Laboratory data

| compound | Néel temperature [K], measured |
|---|---|
| Er2Ti2O7 (pyrochlore) | 1.17 |
| Mn3NiN (approximate value) | 266 |
| Mn (cubic, approximate) | 100 |
| ErSb (Fm-3m, NaCl type) | 3.53 |
| PrBa2Cu2.76Ga0.24O6.9 (Pr sublattice ordering) | 10 |
| HoPO4 (zircon) | 1.39 |
| K2IrCl6 (cubic) | 3.05 |
| DyMn6Al6 (I4/mmm, ThMn12 type, rare-earth moments order) | 6 |
| DyBa2Cu3O7 (powder, Dy ordering) | 1 |
| GdCu2Ge2 | 14 |
| CoCl2(H2O)6 | 2.289 |
| SmTl3 | 8.6 |
| La2CuO4 (orthorhombic) | 300 |
| HoFeO3 | 639 |
| NaV2O4 | 145.2 |
| Cr (film, 50 nm epitaxial film on MgO, samples 1 and 2) | 288 |
| MnAu (tetragonally distorted CsCl type, ordered) | 500 |
| La1.98Sr0.02CuO4 (approximate) | 10 |
| UNi2Ge2 (I4/mmm, ThCr2Si2 type) | 77 |
| FeMn (disordered fcc) | 510 |
| FePS3 (bulk) | 118 |
| CoCl2(H2O)6 | 2.3 |
| Cr0.97Os0.03 | 568 |
| Lu2Fe17 (P63/mmc, Th2Ni17 type, incommensurate helimagnetic below TN, ferromagnetic below 130 K) | 274 |